Reported measurements

compound	piezoelectric coefficient d33 (experimental) [pC/N]
BaTiO3 (tetragonal, single-domain, along [001], 298 K)	90
BaTiO3	149
BaTiO3 (ceramic, two-step sintered, 1.6 um grain size)	460
AlN (film, effective, converse effect, MBE film)	5.1
Ba0.85Ca0.15Ti0.9Hf0.1O3 (ceramic, rhombohedral-tetragonal phase boundary, 298 K)	550
Bi0.4625Na0.4625Ba0.075TiO3 (polycrystal, (001)-textured)	202
Ba0.85Ca0.15Ti0.9Zr0.1O3 (rhombohedral-orthorhombic-tetragonal coexistence, with 0.5 wt% Li2CO3 added)	493
K0.475Na0.475Sr0.05Nb0.95Ti0.05O3 (ceramic, perovskite, 298 K)	200
Na0.5K0.5NbO3 (ceramic, perovskite, conventionally sintered)	80
Pb(Zn0.3333Nb0.6667)O3 (rhombohedral perovskite, poled along measurement direction, along [111])	83
Bi0.36Pb0.64Sc0.36Ti0.64O3 (ceramic, perovskite, morphotropic phase boundary composition)	465
Al0.57Sc0.43N (film)	28